Experimental results

## Ag (298 K)
Experimental results
standard entropy: 43 J/(mol K)

## ThO2 (Fm-3m, thorianite)
Experimental results
standard entropy: 65 J/(mol K)

## KAlSi3O8 (sanidine, 298 K)
Experimental results
standard entropy: 238 J/(mol K)

## SrCl2 (298 K)
Experimental results
standard entropy: 117 J/(mol K)

## Fe (α, 298 K)
Experimental results
standard entropy: 27 J/(mol K)

## BaO (Fm-3m, 298.15 K)
Experimental results
standard entropy: 72 J/(mol K)

## ThOCl2 (298 K)
Experimental results
standard entropy: 123 J/(mol K)

## Sc (P63/mmc, hcp, α, 298 K)
Experimental results
standard entropy: 35 J/(mol K)

## FeCl3 (298.15 K)
Experimental results
standard entropy: 142 J/(mol K)

## ZrBr4 (298 K)
Experimental results
standard entropy: 224 J/(mol K)

## SiO2 (cristobalite, 298 K)
Experimental results
standard entropy: 43 J/(mol K)

## CsClO4 (orthorhombic)
Experimental results
standard entropy: 175 J/(mol K)

## TiC (Fm-3m, 298.15 K)
Experimental results
standard entropy: 24 J/(mol K)

## Cr (298 K)
Experimental results
standard entropy: 24 J/(mol K)

## CaCl2 (hydrophilite, 298.15 K)
Experimental results
standard entropy: 105 J/(mol K)

## KClO3 (298 K)
Experimental results
standard entropy: 143 J/(mol K)

## PbSO4 (orthorhombic, 298 K)
Experimental results
standard entropy: 148 J/(mol K)

## MgF2 (P42/mnm, sellaite, 298 K)
Experimental results
standard entropy: 57 J/(mol K)

## ZrN (298 K)
Experimental results
standard entropy: 39 J/(mol K)

## CaAl2Si2O7(OH)2(H2O) (lawsonite, 298.15 K)
Experimental results
standard entropy: 233 J/(mol K)

## NbCl5 (298 K)
Experimental results
standard entropy: 211 J/(mol K)

## NaAlO2 (298 K)
Experimental results
standard entropy: 70 J/(mol K)

## B (β, 298.15 K)
Experimental results
standard entropy: 5.9 J/(mol K)

## HgSe
Experimental results
standard entropy: 94 J/(mol K)

## NH4N3 (solid, 298.15 K)
Experimental results
standard entropy: 113 J/(mol K)

## (UO2)2As2O7 (298.15 K)
Experimental results
standard entropy: 307 J/(mol K)

## As (grey, 298 K)
Experimental results
standard entropy: 35 J/(mol K)

## MnF2 (298 K)
Experimental results
standard entropy: 92 J/(mol K)

## Pb3(PO4)2 (298.15 K)
Experimental results
standard entropy: 353 J/(mol K)

## OsO4 (298 K)
Experimental results
standard entropy: 144 J/(mol K)

## Re3As7 (298.15 K)
Experimental results
standard entropy: 337 J/(mol K)

## CaTe (cubic)
Experimental results
standard entropy: 77 J/(mol K)